{"formula": "SiC (ceramic, sintered with Al2O3 additive, commercial beta-SiC powder, 298 K)", "source": "experimental", "Young's modulus [GPa]": 406}
{"formula": "Ir (along [111])", "source": "experimental", "Young's modulus [GPa]": 662}
{"formula": "Si", "source": "experimental", "Young's modulus [GPa]": 174}
{"formula": "Fe (commercially pure)", "source": "experimental", "Young's modulus [GPa]": 200}